Reported measurements

When CoS (298 K) is measured, the formation enthalpy is -86.1 kJ/mol.

When KAlSi3O8 (microcline, 298 K) is measured, the formation enthalpy is -3957 kJ/mol.